Values from experiment

composition & method & unit cell \\
\hline
W5Ge3 (I4/mcm, D8l Cr5B3-type, high-pressure synthesised phase) & experiment & a = 6.25 Å, c = 11.72 Å \\